{"formula": "Cu (typical value)", "source": "experimental", "Young's modulus [GPa]": 130}